Y2O3
Gap: 5.6 eV

LaFePO
Gap: 0 eV